Values from experiment

composition	solid solubility (experimental) [per cm³]
SiC (maximum, for Sc)	3e+17
Ge (at the melting point, for O, 1210.55 K)	2e+18